Experimental results

RbTiOPO4 (orthorhombic, r42, unclamped) by measurement -> Pockels coefficient 15 pm/V